{"formula": "Sr2CdGe2OS6 (tetragonal)", "source": "measured", "density [g/cm³]": 3.734}
{"formula": "AsS (realgar, specific gravity, mineral)", "source": "measured", "density [g/cm³]": 3.56}
{"formula": "Lu2O3 (theoretical density)", "source": "measured", "density [g/cm³]": 9.42}
{"formula": "Zr0.8Y0.4O2.2 (cubic, 298 K)", "source": "measured", "density [g/cm³]": 5.75}
{"formula": "In (fct, 293 K)", "source": "measured", "density [g/cm³]": 7.3}
{"formula": "Ag (hammered)", "source": "measured", "density [g/cm³]": 10.51}
{"formula": "WSi2", "source": "measured", "density [g/cm³]": 9.86}
{"formula": "MgMoO4(H2O)5 (P-1, triclinic, calculated from unit cell)", "source": "measured", "density [g/cm³]": 2.24}
{"formula": "Pa (body-centered tetragonal, calculated from crystal structure)", "source": "measured", "density [g/cm³]": 15.37}
{"formula": "SiO2 (amorphous, lechatelierite, natural silica glass)", "source": "measured", "density [g/cm³]": 2.2}
{"formula": "VN (fcc)", "source": "measured", "density [g/cm³]": 6.13}
{"formula": "NaSb(OH)6 (P42/n, mopungite, measured specific gravity)", "source": "measured", "density [g/cm³]": 3.21}